Experimental results

By experiment, one obtains for TbNi2B2C (in the basal plane) a Curie-Weiss temperature of 6.01 K.
Measurements on NdNiSi (Pnma, TiNiSi type) yield a Curie-Weiss temperature of -15 K.
By experiment, one obtains for MnTiO3 (powder, MnTiO3 II (corundum structure)) a Curie-Weiss temperature of -175 K.
By experiment, one obtains for BaVSi2O7 (I4/m, tetragonal, high-temperature fit with temperature-independent term, measured at 0.1 T) a Curie-Weiss temperature of -9.2 K.
Measurements on Er (along c) yield a Curie-Weiss temperature of 61.7 K.
Measurements on Er (polycrystal) yield a Curie-Weiss temperature of 36.2 K.
By experiment, one obtains for MnAl0.9Fe0.1F5 a Curie-Weiss temperature of -20 K.
By experiment, one obtains for Nb50Ni40Fe10 (amorphous, at 10.4 kOe, not corrected for magnetic clusters) a Curie-Weiss temperature of -79 K.
Measurements on MgNi1.2Zn0.8 (Fd-3m, MgCu2 type, from interpolated susceptibility data, 81-293 K, no diamagnetic correction) yield a Curie-Weiss temperature of -810 K.
Measurements on MoCl4 yield a Curie-Weiss temperature of -34 K.
By experiment, one obtains for UGa2 (P6/mmm, AlB2 type) a Curie-Weiss temperature of 125 K.
Measurements on CuSO4(H2O)5 (field perpendicular to the near-uniaxial magnetic axis) yield a Curie-Weiss temperature of 2 K.
By experiment, one obtains for Ce2Sb (for Ce) a Curie-Weiss temperature of -57 K.
By experiment, one obtains for La13Cu9V4O38.5 (P63/m, fit below 20 K) a Curie-Weiss temperature of -8 K.
By experiment, one obtains for Ni a Curie-Weiss temperature of 651 K.
Measurements on FeSc2S4 (Fd-3m, spinel, approximate value) yield a Curie-Weiss temperature of -45 K.
Measurements on PrAs (Fm-3m, NaCl type) yield a Curie-Weiss temperature of -6 K.
By experiment, one obtains for MgNi1.6Zn0.4 (P63/mmc, MgNi2 type, from interpolated susceptibility data, 81-293 K, no diamagnetic correction) a Curie-Weiss temperature of -197 K.
Measurements on RbMnF3 (Pm-3m, cubic) yield a Curie-Weiss temperature of -118 K.
Measurements on PbTe (film, defect-related magnetism, sample-dependent, laser-deposited film) yield a Curie-Weiss temperature of 5.31 K.
Measurements on Ho2RhSi3 (AlB2-derived hexagonal) yield a Curie-Weiss temperature of 1 K.
By experiment, one obtains for CePtAl2 (Cmcm, polycrystal, MgCuAl2 type) a Curie-Weiss temperature of -20.6 K.
Measurements on Na5Cr3F14 (powder, α) yield a Curie-Weiss temperature of -32 K.
By experiment, one obtains for UGa2 (hexagonal, simple Curie-Weiss fit, along a) a Curie-Weiss temperature of 127 K.